compound, source, monoclinic angle β [°]
"Nb2O5 (H, I-monoclinic)", experimental, 120
"NaCa2Mg5(Si7Al)O22(OH)2 (edenite, approximate, natural mineral)", experimental, 105
"RbCrI3 (powder, β, 293 K)", experimental, 95.85
BaS2O6(H2O)2, experimental, 111.92
BaBr2(H2O)2, experimental, 113.48
WO3 (monoclinic), experimental, 90.89
"S (S13 (cyclotridecasulphur), 173 K)", experimental, 110.41
LiBaCrF6 (LiBaCrF6 type), experimental, 90.72
"ZnSe2O5(H2O)3 (monoclinic, earlier cell, later reformulated as Zn(HSeO3)2(H2O)2)", experimental, 82.5
"YbTaS3 (YbTaS3 type, monoclinic)", experimental, 91
Mg(IO3)2(H2O)4, experimental, 100.59
Nb2O5 (H (alpha)), experimental, 120.33
K2WO4 (monoclinic), experimental, 115.96
"Pb4Sb6S13 (robinsonite, I2/m setting)", experimental, 93.9
NaHSO4(H2O) (matteuccite), experimental, 117.49
"CuInVO5 (powder, 298 K)", experimental, 106.48
Ag3P11 (monoclinic), experimental, 118.84
BiB3O6, experimental, 105.62
Cr3S4 (Cr3S4 type), experimental, 91.2
Nd3Fe27.0V2.0H4.0 (powder), experimental, 97.1
Sr2(BN2)I (monoclinic), experimental, 90.87
"Na2Fe5Si8O22(OH)2 (riebeckite, 298 K)", experimental, 103.31
"CrI2 (CrI2(I), monoclinic)", experimental, 115.52
Pb2P2Se6 (monoclinic), experimental, 91.44